composition, source, unit cell
Pb1.34Mn8O16 (coronadite), measured, "a = 9.913 Å, b = 2.865 Å, c = 9.843 Å"
"W0.640Ti0.032N0.296 (film, fcc W2N type, sputtered film, N-deficient, composition from measured at.%)", measured, a = 4.128 Å
V (bcc), measured, a = 3.039 Å
Ni3S2 (heazlewoodite), measured, "a = 5.73 Å, c = 7.13 Å"
"Tb3Ni7B2 (P63/mmc, 298 K)", measured, a = 5.097 Å
"Li1.02Mn1.95Co0.02Y0.01O4 (Fd-3m, powder, spinel)", measured, a = 8.215 Å
"Te (powder, hexagonal)", measured, "a = 4.454 Å, c = 5.924 Å"
"TaB2 (P6/mmm, AlB2 type)", measured, "a = 3.098 Å, c = 3.227 Å"